Experimental results

Experiments find that V2O4 (298.15 K) has a standard entropy of 102.5 J/(mol K).
Experiments find that Li2O2 (hexagonal, 298 K) has a standard entropy of 58.2 J/(mol K).
Experiment gives MgSiO3 a standard entropy of 67.7 J/(mol K).
Experiment gives (NH4)2SO4 (mascagnite, 298 K) a standard entropy of 220.5 J/(mol K).
Experiments find that CaSO4(H2O)0.5 (298 K) has a standard entropy of 130 J/(mol K).
Experiments find that Ho2O3 (298 K) has a standard entropy of 158.3 J/(mol K).
Experiment gives CuCl (298 K) a standard entropy of 86.2 J/(mol K).
Experiment gives CaSiO3 (pseudowollastonite, 298.15 K) a standard entropy of 87.2 J/(mol K).
Experiment gives V2O3 (298 K) a standard entropy of 98.8 J/(mol K).
Experiments find that Fe3P (298 K) has a standard entropy of 101.7 J/(mol K).
Experiments find that Ta2C (298 K) has a standard entropy of 81.6 J/(mol K).
Experiments find that AgF(H2O)2 (298 K) has a standard entropy of 168 J/(mol K).
Experiments find that Ni3Sn2 (γ, 298 K) has a standard entropy of 173.7 J/(mol K).
Experiments find that Sn (298 K) has a standard entropy of 51.6 J/(mol K).
Experiments find that Na2SO4(H2O)10 (298 K) has a standard entropy of 585.6 J/(mol K).
Experiment gives NbO (298 K) a standard entropy of 48.1 J/(mol K).
Experiments find that TiC (Fm-3m, NaCl type, 298 K) has a standard entropy of 24 J/(mol K).
Experiments find that (CdSO4)3(H2O)8 (298 K) has a standard entropy of 689 J/(mol K).
Experiments find that Na2O2 (298 K) has a standard entropy of 93.3 J/(mol K).
Experiment gives ScBr3 a standard entropy of 155 J/(mol K).
Experiments find that Ni (298 K) has a standard entropy of 30.12 J/(mol K).
Experiments find that Al2SiO5 (sillimanite, natural Sri Lanka crystal, 0.26 wt% Fe2O3, 298.15 K) has a standard entropy of 95.4 J/(mol K).
Experiment gives Ag2CrO4 a standard entropy of 217.25 J/(mol K).
Experiments find that PbTe (298 K) has a standard entropy of 110.1 J/(mol K).